## HfTe5 (Cmcm, HfTe5 type, orthorhombic, Hf to four Te(II), for Hf-Te)
Experimental results
bond length: 2.94 Å

## SiO2 (low quartz, mean over SiO4 tetrahedron, for Si-O)
Experimental results
bond length: 1.609 Å

## K2OsNCl5 (halogen trans to halogen, for Os-Cl)
Experimental results
bond length: 2.36 Å

## KH2PO4 (for O-H, 298 K)
Experimental results
bond length: 1.08 Å

## NiP2 (Pa-3, pyrite, for P-P)
Experimental results
bond length: 2.12 Å

## KXeO3F (for Xe-O)
Experimental results
bond length: 1.77 Å

## NaB15 (Imma, shortest, B(5)-B(6), for B-B)
Experimental results
bond length: 1.599 Å

## Cl2 (solid, intramolecular bond in solid, for Cl-Cl, 100 K)
Experimental results
bond length: 1.985 Å

## ClF2SbF6 (P-1, within ClF2 ion, shortest, for Cl-F)
Experimental results
bond length: 1.57 Å

## Sr2Fe0.92V0.08MoO6 (I4/m, powder, double perovskite, Mo-O(1), 2 bonds per octahedron, for Mo-O, 300 K)
Experimental results
bond length: 1.965 Å

## YN (Fm-3m, NaCl type (B1), for Y-N)
Experimental results
bond length: 2.44 Å

## Nd0.9Pr0.1CrO3 (Pnma, polycrystal, orthorhombic perovskite, Cr-O2 bond, for Cr-O)
Experimental results
bond length: 1.963 Å

## Zn(PO3)2 (C2/c, polymetaphosphate, mean over 6-coordinate Zn site, for Zn-O)
Experimental results
bond length: 2.09 Å

## Yb (Fm-3m, fcc, for Yb-Yb, 298 K)
Experimental results
bond length: 3.88 Å

## Ru (hP2, for Ru-Ru, 298 K)
Experimental results
bond length: 2.65 Å

## Tl2Ba2CuO6 (I4/mmm, tetragonal Tl-2201, for Ba-O, 298 K)
Experimental results
bond length: 2.7309 Å

## Te2Br0.75I0.25 (amorphous, first RDF peak, average over pairs)
Experimental results
bond length: 2.8 Å

## TiO2 (α-PbO2 type, orthorhombic, 4 shorter bonds; 2 others at 205 pm, for Ti-O)
Experimental results
bond length: 1.91 Å

## CoSbS (Pmn21, marcasite type (costibite), shortest of three, for Co-Sb, 298 K)
Experimental results
bond length: 2.48 Å

## Mg(PO2Cl2)2(POCl3)2 (P-1, P(3)-O(2), PO2Cl2 group, for P-O)
Experimental results
bond length: 1.44 Å

## Hg4(AsF6)2 (shorter bond within Hg4 2+ cation, for Hg-Hg)
Experimental results
bond length: 2.588 Å

## Mn3O4 (I41/amd, hausmannite (α, tetragonal distorted spinel), tetrahedral Mn site, for Mn-O)
Experimental results
bond length: 2.07 Å

## C (Fd-3m, diamond, for C-C, 298 K)
Experimental results
bond length: 1.547 Å

## Al2SiO5 (kyanite, mean of six, M2 site, for Al-O)
Experimental results
bond length: 1.913 Å